Values from experiment

LiNbO3 (rhombohedral) was studied experimentally, and its piezoelectric coefficient d31 equals -1 pC/N.